Laboratory data

[measured] Pb2MnWO6 (ceramic, approximate value, 298 K): static permittivity = 150
[measured] Y2O3: static permittivity = 10
[measured] Ba2InTaO6 (ceramic, microwave frequency): static permittivity = 37.2
[measured] Ta2O5 (293 K): static permittivity = 27
[measured] Eu2O3 (film, ALD film): static permittivity = 11.1
[measured] Pb0.8Sn0.2Ti0.95Mn0.05O3 (ceramic, tetragonal perovskite, eps33 at constant stress, poled ceramic): static permittivity = 146
[measured] KH2PO4 (tetragonal (-42m), low frequency, in the basal plane): static permittivity = 42
[measured] Al2O3 (sapphire, at 1 MHz, in the basal plane): static permittivity = 9.4
[measured] Ca4BaTa2TiO12 (ceramic, at 3.9 GHz): static permittivity = 43
[measured] PbZrO3 (approximate, antiferroelectric state, 473 K): static permittivity = 100
[measured] Se (amorphous): static permittivity = 6.4
[measured] Sr5Nb2Ta2O15 (ceramic, at 5.65 GHz): static permittivity = 33.2
[measured] CsBr (Pm-3m, CsCl structure, 200 K): static permittivity = 6.57
[measured] Pb(Zr0.52Ti0.48)O3: static permittivity = 1800
[measured] Al2O3 (ceramic, nominal 99.9% Al2O3, at 1 kHz, 298 K): static permittivity = 9.9
[measured] Cd3As2 (α): static permittivity = 42
[measured] Ba0.75Sr0.25TiO3 (ceramic, at 100 MHz, 298 K): static permittivity = 4655
[measured] Ba3Zn0.6Co0.4Nb2O9 (ceramic, microwave frequency, Qf 86000 GHz): static permittivity = 36
[measured] Ca5Nb2Ti0.4Hf0.6O12 (ceramic, at 4.5 GHz): static permittivity = 32
[measured] CoNb2O6 (at 5-500 kHz, along c, 298 K): static permittivity = 33
[measured] Al2O3 (ceramic, approximate, 99.5% alumina, microwave substrate): static permittivity = 10
[measured] CaLi0.3333Ta0.6667O3 (ceramic, microwave frequency, oxygen-deficient): static permittivity = 24
[measured] ZnS (P63mc, wurtzite, unclamped, low frequency, in the basal plane): static permittivity = 8.7
[measured] SiO2 (amorphous, fused quartz, at 10 GHz, substrate): static permittivity = 3.8
[measured] ZnO (film, along a): static permittivity = 8.5
[measured] SiO (amorphous, film, approximate value): static permittivity = 6
[measured] Ba0.8Na0.4Nb2O6 (unclamped, along c): static permittivity = 50
[measured] CaNb2O6 (eps11 component, at 5 to 500 kHz, along a, 298 K): static permittivity = 22.8
[measured] Ba3MnNb2O9 (ceramic, at 9.3 GHz): static permittivity = 39
[measured] MgSO4(H2O)7 (orthorhombic, static (infinite wavelength), along b): static permittivity = 6.05
[measured] SrZr0.955Ti0.045O3 (ceramic, at 1.6 kHz, 98.0% dense): static permittivity = 34.2
[measured] SrTiO3 (film, at 100 kHz, ozone-treated epitaxial sputtered film on LaAlO3, 298 K): static permittivity = 275